Values from experiment

- Na0.6VSe2 (for Na-Se): bond length (experimental) 2.97 Å
- RbH (Fm-3m, NaCl type (B1), for Rb-H): bond length (experimental) 3.025 Å
- Na2TiSi4O11 (mean over SiO4 tetrahedra, for Si-O): bond length (experimental) 1.62 Å
- Rh(NH3)5Cl3 (Pnma, for Rh-Cl): bond length (experimental) 2.355 Å